Experimental results

As measured, Al (polycrystal) is found to have a Young's modulus of 70.63 GPa.
As measured, Si ((100) face, in-plane modulus, from elastic compliances, along [100]) is found to have a Young's modulus of 130 GPa.
As measured, LiCaAlF6 (P-31c, trigonal, 300 K) is found to have a Young's modulus of 96 GPa.
Pb0.71Sn0.29Te (Fm-3m, NaCl type, along [110], 298 K) was studied experimentally, and its Young's modulus equals 42.3 GPa.
As measured, WC (approximate) is found to have a Young's modulus of 700 GPa.
As measured, Gd is found to have a Young's modulus of 57.3 GPa.
As measured, SiC (β, whisker, along its axis) is found to have a Young's modulus of 620 GPa.
ZnO (isotropic average from single-crystal elastic constants, 298 K) was studied experimentally, and its Young's modulus equals 123 GPa.
Al6Si2O13 (ceramic, mullite, approximate value) was studied experimentally, and its Young's modulus equals 240 GPa.
Fe71Al28Cr1 was studied experimentally, and its Young's modulus equals 140 GPa.
As measured, Al2O3 (R-3c, corundum, c-axis orientation 75°, along 75° to c) is found to have a Young's modulus of 386 GPa.
As measured, Cu (film, electroplated film on TaN/oxide, air-aged, annealed 250 C, after chemical-mechanical polishing) is found to have a Young's modulus of 144.04 GPa.